Measured properties

| formula | second-harmonic coefficient [pm/V], measured |
|---|---|
| (NH4)2SO4 (d32, point group mm2 phase) | 0.29 |
| LiB3O5 (d24) | -0.67 |